Experimental results

compound	refractive index (measured)
SiO2 (amorphous, fused quartz, visible light)	1.5